formula	electron–phonon coupling constant (measured)
Mo0.5Tc0.5 (bcc, from measured Tc with mu* = 0.13, McMillan)	0.91
Ca12Al14O32 (C12A7 electride, McMillan)	0.45
V3Si	0.9
Os (from Tc and Debye temperature with mu* = 0.13, McMillan)	0.39
TaC	0.62
V (from Tc and Debye temperature with mu* = 0.13, McMillan)	0.6
Hf (from Tc and Debye temperature with mu* = 0.13, McMillan)	0.34
NbC0.97 (Fm-3m, B1, disordered, McMillan)	0.67
In0.8Sb0.2 (amorphous)	1.7
Cd (from Tc and Debye temperature, mu* = 0.1, McMillan)	0.38
Be (empirical value)	0.24
V3Sn (A15)	0.48
V	0.6
In0.90Tl0.10 (fct, tunnelling)	0.85
Be (McMillan)	0.24
In0.5Tl0.5 (tunnelling)	0.83